Measured properties

Pb (cubic, 296 K) by measurement -> elastic constant C12 42.31 GPa
Au (Fm-3m, fcc) by measurement -> elastic constant C12 162 GPa
Nb (300 K) by measurement -> elastic constant C12 135 GPa
SrF2 by measurement -> elastic constant C12 45 GPa